When Ce2RhSi3 (AlB2-derived hexagonal, for Ce) is measured, the effective paramagnetic moment is 2.4 μB.

Researchers measured HoCu2Si2 (I4/mmm, ThCr2Si2 type, for Ho, 150 to 300 K) and found that its effective paramagnetic moment is 10.42 μB.

When PdCl2 (from susceptibility, for Pd) is measured, the effective paramagnetic moment is 0.1 μB.

When V2F5 (temperature-dependent effective moment, for V, 77 K) is measured, the effective paramagnetic moment is 2.3 μB.

Researchers measured CoI2 (high spin, for Co) and found that its effective paramagnetic moment is 5.03 μB.

When (NH4)2MoOCl5 (powder, for Mo, 303 K) is measured, the effective paramagnetic moment is 1.8 μB.

Researchers measured Li2IrO3 (C2/m, α, for Ir) and found that its effective paramagnetic moment is 1.83 μB.

When Ho2O3 (body-centered cubic, for Ho) is measured, the effective paramagnetic moment is 10.4 μB.

Researchers measured DyBe13 (fit above 9 K, for Dy) and found that its effective paramagnetic moment is 10.5 μB.

Researchers measured VOCl2 (temperature-dependent moment, for V, 113 K) and found that its effective paramagnetic moment is 0.95 μB.

When GdBa2Cu3O7 (orthorhombic 1-2-3, for Gd) is measured, the effective paramagnetic moment is 8 μB.

Researchers measured CeC2 (for Ce, 293 K) and found that its effective paramagnetic moment is 2.19 μB.